Bi10Sb30Te60 (3.5e+19 carriers per cm³, p-type, in the basal plane, 300 K) by measurement -> Seebeck coefficient 225 μV/K
Fe2VAl (full Heusler, approximate value, stoichiometric semimetal, 300 K) by measurement -> Seebeck coefficient 40 μV/K
V (older Pb reference scale, 200 K) by measurement -> Seebeck coefficient 0.72 μV/K
Al by measurement -> Seebeck coefficient -1.3 μV/K